Measured properties

By experiment, one obtains for K0.334Na0.666NbO3 (tetragonal-cubic transition, at 10 kHz) a ferroelectric Curie temperature of 440 °C.
By experiment, one obtains for (PbFe0.5Nb0.5O3)0.53(PbFe0.6667W0.3333O3)0.30(PbMg0.3333Nb0.6667O3)0.17(PbTiO3)0.055 (ceramic, perovskite, with 0.2 wt% Mn oxide) a ferroelectric Curie temperature of 43 °C.